Reported measurements

compound, source, elastic constant C13 [GPa]
"Co (P63/mmc, hcp, 373 K)", experimental, 101.4
CaWO4, experimental, 56.17
Zn, experimental, 51.7
"KMg3AlSi3O10(OH)2 (phlogopite, natural crystal, monoclinic treated as hexagonal, 298 K)", experimental, 25.8
CaWO4 (293 K), experimental, 50.4
GaS, experimental, 15
"CdS (hexagonal, 298 K)", experimental, 45.67
"CaSO4 (anhydrite, 298 K)", experimental, 15.2
"Mg0.8Fe0.2SiO3 (orthorhombic pyroxene, 298 K)", experimental, 61.4
"Sn (tetragonal, adiabatic, 288 K)", experimental, 44.2
"H2O (P63/mmc, ice Ih, 257 K)", experimental, 5.7
La2CuO4 (297 K), experimental, 73
"Ag3SbS3 (R3c, pyrargyrite)", experimental, 28
"SiO2 (β-quartz, 873 K)", experimental, 32
"LiNbO3 (trigonal, 298 K)", experimental, 71
"SiO2 (quartz (trigonal), 298 K)", experimental, 11.91
"ZnO (hexagonal, 293 K)", experimental, 101.3
Ti, experimental, 69
(NH4)2BeF4 (290 K), experimental, 16
Be, experimental, 11
"Er (hexagonal, 298 K)", experimental, 22.6
Be (75 K), experimental, 11
"Co2SiO4 (olivine, 298 K)", experimental, 105
Mg1.826Fe0.162SiO4 (olivine), experimental, 71.5